Experimental results

## TbB12 (Fm-3m, UB12 type)
Measured results
density: 4.53 g/cm³

## Ge (Fd-3m, diamond, 300 K)
Measured results
density: 5.3267 g/cm³

## LaScO3 (perovskite, from unit-cell volume)
Measured results
density: 5.786 g/cm³

## KAlSi3O8 (potassium feldspar)
Measured results
density: 2.5 g/cm³

## Cu3SbS4 (famatinite, given as specific gravity)
Measured results
density: 4.52 g/cm³

## Pb3As4S9 (baumhauerite)
Measured results
density: 5.3 g/cm³

## SeCl4 (C2/c, β)
Measured results
density: 2.7 g/cm³

## CuO
Measured results
density: 6.48 g/cm³